When ZnSnP2 (I-42d, chalcopyrite, 300 K) is measured, the spin-orbit splitting of the valence band is 0.09 eV.
Researchers measured InAs (F-43m, zincblende) and found that its spin-orbit splitting of the valence band is 0.43 eV.
Researchers measured Si (Fd-3m, diamond, 300 K) and found that its spin-orbit splitting of the valence band is 0.044 eV.
When CuGaSe2 (I-42d, chalcopyrite, from observed A, B, C transitions via quasi-cubic model) is measured, the spin-orbit splitting of the valence band is 0.23 eV.
Researchers measured GaSb and found that its spin-orbit splitting of the valence band is 0.82 eV.
Researchers measured GaAs (F-43m, zinc blende, at liquid nitrogen or helium temperature) and found that its spin-orbit splitting of the valence band is 0.35 eV.
Researchers measured GaAs (zincblende) and found that its spin-orbit splitting of the valence band is 0.33 eV.
Researchers measured HgTe (F-43m, zinc blende, 300 K) and found that its spin-orbit splitting of the valence band is 1.08 eV.
Researchers measured AlSb (F-43m) and found that its spin-orbit splitting of the valence band is 0.67 eV.
Researchers measured InP (cubic, 4.2 K) and found that its spin-orbit splitting of the valence band is 0.108 eV.
Researchers measured KCl and found that its spin-orbit splitting of the valence band is 0.11 eV.
Researchers measured CdTe (F-43m, zincblende) and found that its spin-orbit splitting of the valence band is 0.927 eV.
When GaSb (zincblende, 300 K) is measured, the spin-orbit splitting of the valence band is 0.8 eV.
When InP (F-43m, zinc blende) is measured, the spin-orbit splitting of the valence band is 0.108 eV.
When SiC (F-43m, 3C, 2 K) is measured, the spin-orbit splitting of the valence band is 0.01 eV.
When CdSiAs2 (I-42d, chalcopyrite, from observed transition splittings, crystal field separated) is measured, the spin-orbit splitting of the valence band is 0.29 eV.
Researchers measured GaAs (F-43m, zincblende, 4.2 K) and found that its spin-orbit splitting of the valence band is 0.341 eV.
Researchers measured ZnO and found that its spin-orbit splitting of the valence band is -0.005 eV.
Researchers measured ZnO (P63mc, wurtzite) and found that its spin-orbit splitting of the valence band is 0.0087 eV.
Researchers measured InP (F-43m, zincblende) and found that its spin-orbit splitting of the valence band is 0.102 eV.